{"formula": "SiO2 (amorphous, film, with Au)", "source": "measured", "Schottky barrier for electrons [eV]": 4}
{"formula": "Si ((100) face, n-type Si, polycrystalline silicide, with WSi2)", "source": "measured", "Schottky barrier for electrons [eV]": 0.65}
{"formula": "GaAs (2e+17 carriers per cm³, n-type, native oxide removed by wet etch in sealed nitrogen before Pt deposition, with Pt)", "source": "measured", "Schottky barrier for electrons [eV]": 0.98}
{"formula": "SiC (P63mc, 6H, n-type, with W, 445 K)", "source": "measured", "Schottky barrier for electrons [eV]": 0.84}
{"formula": "Si ((111) face, 7x7 interface structure, as deposited at room temperature, with Ag)", "source": "measured", "Schottky barrier for electrons [eV]": 0.69}
{"formula": "Ge (n-type, ideality factor 1.97, with Au, 298 K)", "source": "measured", "Schottky barrier for electrons [eV]": 0.61}
{"formula": "Si (n-type Si, with W)", "source": "measured", "Schottky barrier for electrons [eV]": 0.67}
{"formula": "GaN (film, 8e+17 carriers per cm³, n-type, MBE, Ga face, HF vapor treated, with Pt)", "source": "measured", "Schottky barrier for electrons [eV]": 1.1}